Measurements on Ni (at 775 nm) yield an extinction coefficient of 4.28. Measurements on Si (at 587.6 nm) yield an extinction coefficient of 0.030209. Measurements on Cu (at 460 nm) yield an extinction coefficient of 2.632. By experiment, one obtains for VSi2 (P6222, at 1549.8 nm, C40, along c) an extinction coefficient of 2.54. By experiment, one obtains for C (monolayer, at 550 nm, graphene, on SiO2) an extinction coefficient of 1.1. Measurements on FeSi2 (film, at 193.7 nm, β, orthorhombic, polycrystalline film) yield an extinction coefficient of 2.429. By experiment, one obtains for Ge (at 653 nm) an extinction coefficient of 0.638. Measurements on Al (film, at 1500 nm, unannealed film, 89% dense, 295 K) yield an extinction coefficient of 12.1.